Values from experiment

composition	melting point (measured) [°C]
Na2GeO3	1070
Sm(NO3)3(H2O)6	78
S (at 1 atm)	115.2
InAs (F-43m, zincblende)	943